Measured properties

Task: give the experimental result for Co3(AsO4)2(H2O)8 (erythrite).
Answer: density 3.149 g/cm³

Task: give the experimental result for Fe (polycrystal, electrolytic iron, cast and annealed).
Answer: density 7.87 g/cm³

Task: give the experimental result for LiEr3GeS7 (hexagonal, calculated from X-ray cell).
Answer: density 5.683 g/cm³

Q: What density has been measured for BeO (bromellite)?
A: 3.017 g/cm³.

Task: give the experimental result for In (fct, 293 K).
Answer: density 7.29 g/cm³

Q: What density has been measured for Nd (close-packed hexagonal, 293 K)?
A: 7.004 g/cm³.

Q: What density has been measured for Na2CO3 (natrite)?
A: 2.54 g/cm³.

Task: give the experimental result for Mg0.4Fe1.6SiO4 (Pnma, olivine, natural mineral, specific gravity).
Answer: density 4.15 g/cm³

Q: What density has been measured for NdB66 (cubic, theoretical density)?
A: 2.63 g/cm³.

Task: give the experimental result for Ba5Si8O21 (Eu-doped).
Answer: density 3.93 g/cm³

Task: give the experimental result for Mg(UO2)2(SiO3OH)2(H2O)5 (sklodowskite, monoclinic).
Answer: density 3.54 g/cm³

Task: give the experimental result for CuBr (F-43m, zincblende).
Answer: density 5.17 g/cm³

Q: What density has been measured for NaClO3 (cubic, 298 K)?
A: 2.49 g/cm³.

Q: What density has been measured for Na2GeSe3 (monoclinic, second modification)?
A: 3.72 g/cm³.

Q: What density has been measured for ZnCO3 (298 K)?
A: 4.435 g/cm³.

Q: What density has been measured for Tb2Ge2Se7 (hexagonal)?
A: 5.66 g/cm³.